| Crystal | Band gap (eV) |
|---|---|
| NdS | 0 |
| AgMo6S8 | 0 |